Values from experiment

## SiC (293 to 1600 K)
Lab-measured results
linear thermal expansion coefficient: 5.1 10⁻⁶/K

## TaC (mean)
Lab-measured results
linear thermal expansion coefficient: 6.3 10⁻⁶/K

## (ZrO2)0.92(Y2O3)0.08 (ceramic, approximate value, 293 to 1273 K)
Lab-measured results
linear thermal expansion coefficient: 11 10⁻⁶/K

## U (α, orthorhombic, along b, 298 to 898 K)
Lab-measured results
linear thermal expansion coefficient: -9.3 10⁻⁶/K

## Al2O3 (along c, 1300 K)
Lab-measured results
linear thermal expansion coefficient: 11 10⁻⁶/K

## Y3Al5O12 (approximate)
Lab-measured results
linear thermal expansion coefficient: 8 10⁻⁶/K

## GaAs (300 K)
Lab-measured results
linear thermal expansion coefficient: 6.2 10⁻⁶/K

## Al4.78Si1.22O9.61 (mullite, along c, 1273 to 1673 K)
Lab-measured results
linear thermal expansion coefficient: 6.9 10⁻⁶/K

## Mg (in the basal plane, 293 K)
Lab-measured results
linear thermal expansion coefficient: 27 10⁻⁶/K

## Bi2Sr2CaCu2O8 (ceramic, 2212 low-Tc phase, nominal 2:2:1:2 composition, oxygen content not determined, along a, 298 to 850 K)
Lab-measured results
linear thermal expansion coefficient: 8.4 10⁻⁶/K

## Al2O3 (ceramic, 298 to 1723 K)
Lab-measured results
linear thermal expansion coefficient: 9 10⁻⁶/K

## LiSrAlF6 (Cr-doped, along c, 298 K)
Lab-measured results
linear thermal expansion coefficient: -10 10⁻⁶/K

## Cu (573 K)
Lab-measured results
linear thermal expansion coefficient: 18 10⁻⁶/K

## Nb5Si3 (I4/mcm, powder, Cr5B3 type, along c, 293 to 773 K)
Lab-measured results
linear thermal expansion coefficient: 8.4 10⁻⁶/K

## Ga2Se3 (monoclinic)
Lab-measured results
linear thermal expansion coefficient: 8.9 10⁻⁶/K

## AlPO4 (AlPO-18, AEI-type, along a, 105 to 455 K)
Lab-measured results
linear thermal expansion coefficient: -12 10⁻⁶/K